Measured properties

[measured] Na6.96Ag1.04Ge4Se10 (monoclinic): unit cell = a = 8.098 Å, b = 20.131 Å, c = 13.922 Å
[measured] Li2O (CaF2 type): unit cell = a = 4.628 Å
[measured] U (α, 298 K): unit cell = a = 2.854 Å, b = 5.87 Å, c = 4.956 Å
[measured] H2V3O8 (powder, Pnam setting): unit cell = a = 16.93 Å, b = 9.359 Å, c = 3.644 Å
[measured] BaF2 (cF12): unit cell = a = 6.2 Å
[measured] CeFeGe3 (I4mm, BaNiSn3 type): unit cell = c = 9.954 Å
[measured] Ca5Ga2Sb6 (orthorhombic): unit cell = a = 14.021 Å, b = 12.106 Å, c = 4.452 Å
[measured] TiO2 (brookite): unit cell = a = 5.46 Å, b = 9.18 Å, c = 5.14 Å
[measured] Zr2Al3 (orthorhombic): unit cell = a = 9.617 Å, b = 13.934 Å, c = 5.584 Å
[measured] Gd (Im-3m, β (bcc), above 1235 °C): unit cell = a = 4.06 Å
[measured] CuH (P63mc, wurtzite): unit cell = a = 2.899 Å, c = 4.623 Å
[measured] MnY2S4 (MnY2S4 type): unit cell = c = 3.78 Å
[measured] Tb2Ti2O7 (Fd-3m, powder, pyrochlore, low-temperature plateau, crushed single crystal, 4 to 25 K): unit cell = a = 10.137 Å
[measured] Yb5As3 (P63/mcm, powder, Mn5Si3 type, Yb-rich composition): unit cell = a = 8.48 Å, c = 6.671 Å
[measured] RuS2 (Pa-3, pyrite): unit cell = a = 5.59 Å
[measured] HoNiGe (TiNiSi type): unit cell = a = 6.856 Å, b = 4.204 Å, c = 7.256 Å
[measured] TiB2 (P6/mmm, AlB2 type): unit cell = c = 3.22 Å
[measured] NH4FeF4: unit cell = a = 7.559 Å
[measured] UN2 (Fm-3m, CaF2 type): unit cell = a = 5.31 Å
[measured] AlN (film, epitaxial on Si(111), 70 PMOCVD cycles): unit cell = a = 3.12 Å, c = 4.97 Å
[measured] Ca3Co4O9 (film, rock-salt-type Ca2CoO3 sublattice of misfit-layered crystal): unit cell = b = 4.55 Å
[measured] KSnOPO4 (powder, solid-state reaction): unit cell = a = 13.129 Å, b = 10.708 Å, c = 6.518 Å
[measured] RuSi (β, face-centered cubic): unit cell = a = 4.7 Å
[measured] Cd0.6In3.6Se3Te3 (F-43m, polycrystal, sphalerite): unit cell = a = 5.97 Å